Measured properties

According to lab measurements, CaV6O16(H2O)9 (hewettite) has a unit cell of a = 12.29 Å, b = 3.59 Å, c = 11.174 Å.

According to lab measurements, Zn (P63/mmc, hcp, along c) has a unit cell of c = 4.945 Å.

In the laboratory, CuSO4(H2O) (poitevinite) shows a unit cell of a = 5.12 Å, b = 5.16 Å, c = 7.535 Å.

In the laboratory, Fe0.5Mn0.5WO4 (wolframite) shows a unit cell of a = 4.782 Å, b = 5.731 Å, c = 4.982 Å.

In the laboratory, Fe5PB2 (I4/mcm, Cr5B3 type) shows a unit cell of a = 5.482 Å, c = 10.332 Å.

In the laboratory, PrBr3 (P63/m) shows a unit cell of a = 7.938 Å, c = 4.396 Å.

According to lab measurements, Eu (Im-3m, bcc) has a unit cell of a = 4.573 Å.

In the laboratory, ZrNi5 shows a unit cell of a = 6.72 Å.